Values from experiment

compound, source, heat of adsorption [eV]
"W (low coverage, for Cs)", experimental, 2.46
"Pd ((100) face, for NO)", experimental, 1.61
"NaCl ((001) face, single adatom, deduced with nucleation model, for Pd)", experimental, 0.78
"Ni ((100) face, ground-state interaction energy, coverage to zero, for Xe)", experimental, 0.24
"Pd ((111) face, binding energy relative to free H atom, for H)", experimental, 2.6
"W ((110) face, initial adsorption energy, for K)", experimental, 2.9
"W ((112) face, single adatom binding energy, derived from desorption field relative to W adatom, for W)", experimental, 6.9
"Re (polycrystal, per positive ion, desorbed as ion, low coverage, for Rb+)", experimental, 2.28
"W (low coverage, for Na)", experimental, 2.73
"W (film, constant up to about 60% coverage, for N2, 298 K)", experimental, 4.1196
Cr (for C2H4), experimental, 4.37
"Ti (zero coverage, for CO2)", experimental, 7.1
"Mo (polycrystal, mean desorption energy, neutrals and ions averaged, for K)", experimental, 2.53
"W (adsorbed and desorbed as positive ion, for Cs+)", experimental, 1.81
"Fe (film, initial value at low coverage, activated atomic chemisorption, for N2, 298 K)", experimental, 1.7346
"C (graphite, differential heat extrapolated to zero coverage, graphitized carbon black, for CFCl3, 286.2 K)", experimental, 0.3183